Measurements on Br (solid, at 298.15 K or melting point, whichever is lower) yield a cohesive energy of 1.22 eV per atom.

By experiment, one obtains for Bi2Te3 a cohesive energy of 2.34 eV per atom.

By experiment, one obtains for W (heat of sublimation) a cohesive energy of 8.8 eV per atom.

Measurements on Br (solid, heat of sublimation) yield a cohesive energy of 1.22 eV per atom.

By experiment, one obtains for Ta (sublimation energy) a cohesive energy of 8.089 eV per atom.

By experiment, one obtains for Bi a cohesive energy of 2.16 eV per atom.

Measurements on Y (0 K) yield a cohesive energy of 4.387 eV per atom.

By experiment, one obtains for Ge (experimental reference value) a cohesive energy of 3.85 eV per atom.